{"formula": "Ag3Pb10Sb11S28 (owyheeite, orthorhombic)", "source": "experimental", "unit cell": "a = 22.82 Å, b = 27.2 Å, c = 8.19 Å"}
{"formula": "SrB6 (Pm-3m, CaB6 type (D21))", "source": "experimental", "unit cell": "a = 4.2 Å"}
{"formula": "Cs0.5Rb0.5CoF3 (P63/mmc, powder, hexagonal 6-layer perovskite, 80 K)", "source": "experimental", "unit cell": "a = 5.98 Å, c = 14.56 Å"}
{"formula": "H2 (hcp, 2 K)", "source": "experimental", "unit cell": "c = 6.12 Å"}
{"formula": "ZnGeP2 (I-42d)", "source": "experimental", "unit cell": "a = 5.47 Å, c = 10.72 Å"}
{"formula": "Ca7(SiO4)3F1.4(OH)0.6 (fluorchegemite)", "source": "experimental", "unit cell": "a = 5.06 Å, b = 11.39 Å, c = 23.52 Å"}
{"formula": "Ne (Fm-3m, fcc)", "source": "experimental", "unit cell": "a = 4.46 Å"}
{"formula": "Ca9Y(P0.2V0.8O4)7 (R3c, powder, whitlockite-type)", "source": "experimental", "unit cell": "a = 10.74 Å, c = 37.7 Å"}
{"formula": "Cs (Im-3m, bcc)", "source": "experimental", "unit cell": "a = 6.2 Å"}
{"formula": "LaBe13 (Fm-3c, NaZn13 type)", "source": "experimental", "unit cell": "a = 10.45 Å"}
{"formula": "CsCoVF6 (cubic)", "source": "experimental", "unit cell": "a = 10.42 Å"}
{"formula": "Ti3Co5B2 (P4/mbm, 298 K)", "source": "experimental", "unit cell": "a = 8.49 Å, c = 3.04 Å"}
{"formula": "K4Pb6(AsO4)4(SO4)2 (hexagonal)", "source": "experimental", "unit cell": "a = 10.13 Å, c = 7.46 Å"}
{"formula": "MgTe (P63mc, wurtzite)", "source": "experimental", "unit cell": "a = 4.53 Å, c = 7.38 Å"}
{"formula": "GdSI (hexagonal)", "source": "experimental", "unit cell": "a = 10.73 Å, c = 4.24 Å"}
{"formula": "Ni2MnSn (Fm-3m, L2_1 (Heusler))", "source": "experimental", "unit cell": "a = 6.05 Å"}
{"formula": "Er4S3(Si2O7) (tetragonal)", "source": "experimental", "unit cell": "a = 11.65 Å"}
{"formula": "Cd (P63/mmc, hcp, 298 K)", "source": "experimental", "unit cell": "a = 3 Å, c = 5.6 Å"}
{"formula": "Cr1.040Fe1.960O4 (Fd-3m, powder, spinel, 298 K)", "source": "experimental", "unit cell": "a = 8.39 Å"}
{"formula": "Th2Ni17 (P63/mmc, Th2Ni17 type)", "source": "experimental", "unit cell": "a = 8.4 Å, c = 8.1 Å"}
{"formula": "Cr2Nb4Si5 (Si5V6 type)", "source": "experimental", "unit cell": "a = 16.32 Å, b = 7.8 Å, c = 5.02 Å"}
{"formula": "Cu3AsS4 (enargite)", "source": "experimental", "unit cell": "a = 7.41 Å, b = 6.44 Å, c = 6.15 Å"}
{"formula": "La2CuO4", "source": "experimental", "unit cell": "c = 13.17 Å"}
{"formula": "VP (NiAs type)", "source": "experimental", "unit cell": "a = 3.18 Å, c = 6.22 Å"}
{"formula": "TiO (α (monoclinic), B-centred cell setting, 298 K)", "source": "experimental", "unit cell": "a = 9.36 Å, b = 5.87 Å, c = 4.13 Å"}
{"formula": "Al2SiO5 (orthorhombic)", "source": "experimental", "unit cell": "a = 7.42 Å, b = 7.62 Å"}
{"formula": "Ga3Pd5 (Ga3Rh5 type)", "source": "experimental", "unit cell": "a = 10.51 Å, b = 5.42 Å, c = 4.03 Å"}
{"formula": "RhSb (MnP type)", "source": "experimental", "unit cell": "a = 6.34 Å, b = 5.96 Å, c = 3.88 Å"}
{"formula": "In2Se3 (P63mc, α, 298 K)", "source": "experimental", "unit cell": "a = 4.03 Å, c = 19.23 Å"}
{"formula": "NaNdO2 (tetragonal α-LiFeO2 structure)", "source": "experimental", "unit cell": "a = 4.74 Å, c = 10.86 Å"}
{"formula": "Li3NbO4 (body-centred cubic)", "source": "experimental", "unit cell": "a = 8.43 Å"}
{"formula": "Pu (β, body-centred monoclinic, phase stable above 122 C)", "source": "experimental", "unit cell": "a = 9.28 Å, b = 10.46 Å, c = 7.86 Å"}